Values from experiment

As measured, YFe11Ti (I4/mmm, ThMn12 type, shortest Fe-Fe distance, 8f-8f, for Fe-Fe) is found to have a bond length of 2.4 Å. TlF (distorted NaCl type, mean of four nearest neighbours, for Tl-F) was studied experimentally, and its bond length equals 2.6 Å. IrP2 (P21/c, arsenopyrite type, shorter, bonding metal-metal distance, for Ir-Ir, 298 K) was studied experimentally, and its bond length equals 2.8 Å. CrB41 (R-3m, β-rhombohedral boron type, shortest B-B, B(4)-B(6), for B-B) was studied experimentally, and its bond length equals 1.6 Å. As measured, GaCl2 (in tetrahedral GaCl4 group, for Ga-Cl) is found to have a bond length of 2.2 Å. As measured, Co(NH3)4(NO2)2NO3(H2O) (P212121, trans isomer, N of nitro group, for Co-N) is found to have a bond length of 1.9 Å. Ag3SNO3 (P213, cubic, shorter of two Ag-S distances, for Ag-S) was studied experimentally, and its bond length equals 2.4 Å. As measured, EuI2 (SrI2 type, mean over 7 neighbours, for Eu-I) is found to have a bond length of 3.3 Å. As measured, YB4 (P4/mbm, UB4 type, B(2)-B(2)', boron pair in 7-ring, for B-B) is found to have a bond length of 1.8 Å. SiO2 (P42/mnm, stishovite, mean over octahedral Si site, for Si-O, 298 K) was studied experimentally, and its bond length equals 1.8 Å. Y3Al5O12 (six-coordinate Al site, for Al-O) was studied experimentally, and its bond length equals 1.9 Å. As measured, (NH4)2BeF4 (Pnma, paraelectric, β-K2SO4 type, corrected for libration, for Be-F) is found to have a bond length of 1.5 Å.